Values from experiment

Experiment gives Bi2Se3 (for Bi-Se) a bond length of 2.86 Å.
Experiments find that KAlF4 (P4/mbm, tetragonal, axial F, 2 bonds, for Al-F) has a bond length of 1.752 Å.
Experiments find that BaPb0.75Bi0.25O3 (Pm-3m, cubic perovskite, for Bi/Pb-O, 718 K) has a bond length of 2.155 Å.
Experiment gives HoCoSi2 (Cmcm, CeNiSi2 type, apical Si1, one bond, for Co-Si) a bond length of 2.218 Å.
Experiments find that KNO3 (II, N-O(1), uncorrected for thermal motion, for N-O, 373 K) has a bond length of 1.241 Å.
Experiment gives In3.3Mo15Se19 (P63/m, In3Mo15Se19 type, shortest Mo-Mo, within Mo3 triangle of Mo9 cluster, for Mo-Mo) a bond length of 2.655 Å.
Experiment gives SbCl3 (shortest of three bonds, other two longer, for Sb-Cl) a bond length of 2.34 Å.
Experiment gives AgCuSe (orthorhombic, for Ag-Ag) a bond length of 2.96 Å.
Experiments find that Rb2TeCl6 (Fm-3m, K2PtCl6 type, uncorrected for thermal motion, for Te-Cl) has a bond length of 2.525 Å.
Experiment gives Fe0.76Yb2.16S4 (Fd-3m, spinel, main octahedral Yb site, quenched sample, for Yb-S) a bond length of 2.64 Å.
Experiments find that InSe (amorphous, for In-Se) has a bond length of 2.6 Å.
Experiment gives Zn(H2O)6Zn3(Re6Se8(CN)6)2(H2O)18 (mean distance, for Re-Re) a bond length of 2.634 Å.
Experiments find that Nd5Fe18B18 (Pccn, for B-B) has a bond length of 1.744 Å.
Experiments find that Cd2Bi2O4Br2 (for Cd-Br) has a bond length of 3.44 Å.
Experiment gives CaBe2N2 (for Ca-N) a bond length of 2.689 Å.
Experiment gives Ca19MgNa2(PO4)14 (R3c, powder, mean over 8-coordinated Ca1 site, for Ca-O) a bond length of 2.5244 Å.
Experiment gives Al5BO9 (mean over Al2 site AlO5 polyhedron, for Al-O, 298 K) a bond length of 1.8642 Å.
Experiment gives ZrS2 (P-3m1, CdI2 type, for Zr-S) a bond length of 2.56 Å.
Experiment gives (Xe2F11)2NiF6 (axial bond, Xe(1) site, for Xe-F) a bond length of 1.81 Å.
Experiment gives Li2Sb (P-62c, Mg2Ga type, shortest, for Li-Sb) a bond length of 2.82 Å.
Experiments find that CsIBr2 (longer bond of asymmetric IBr2- ion, for I-Br) has a bond length of 2.78 Å.
Experiments find that LiAlSi2O6 (α-spodumene, mean over octahedral Li-O distances, for Li-O) has a bond length of 2.211 Å.
Experiment gives Zn2P2O7 (α, mean over all PO4 tetrahedra, for P-O) a bond length of 1.539 Å.
Experiments find that Mn2(PO4)F (mean over PO4 tetrahedra, for P-O) has a bond length of 1.537 Å.